Experimental results

| formula | Debye temperature [K], measured |
|---|---|
| GaAs (low-temperature limit) | 344 |